{"formula": "Pb (heat of atomization)", "source": "experimental", "cohesive energy [eV per atom]": 2}
{"formula": "W (sublimation enthalpy at 298 K, 298 K)", "source": "experimental", "cohesive energy [eV per atom]": 9.1}
{"formula": "Ce (Fm-3m, fcc)", "source": "experimental", "cohesive energy [eV per atom]": 4.3}
{"formula": "LaN", "source": "experimental", "cohesive energy [eV per atom]": 6.3}
{"formula": "Al (sublimation energy)", "source": "experimental", "cohesive energy [eV per atom]": 3.3}
{"formula": "TiBr4", "source": "experimental", "cohesive energy [eV per atom]": 3.1}
{"formula": "ZnS (β, 298 K)", "source": "experimental", "cohesive energy [eV per atom]": 3.2}
{"formula": "InP (atomisation enthalpy)", "source": "experimental", "cohesive energy [eV per atom]": 3.4}
{"formula": "SrF2 (Fm-3m, fluorite)", "source": "experimental", "cohesive energy [eV per atom]": 5.3}
{"formula": "C (diamond)", "source": "experimental", "cohesive energy [eV per atom]": 7.4}
{"formula": "Bi2O3", "source": "experimental", "cohesive energy [eV per atom]": 3.6}
{"formula": "Ce (heat of sublimation at 298 K, 298 K)", "source": "experimental", "cohesive energy [eV per atom]": 4.2}
{"formula": "Mo (heat of condensation)", "source": "experimental", "cohesive energy [eV per atom]": 6.9}
{"formula": "I (enthalpy of atomization from standard state)", "source": "experimental", "cohesive energy [eV per atom]": 1.1}
{"formula": "Pt (heat of sublimation)", "source": "experimental", "cohesive energy [eV per atom]": 5.6}
{"formula": "V", "source": "experimental", "cohesive energy [eV per atom]": 5.3}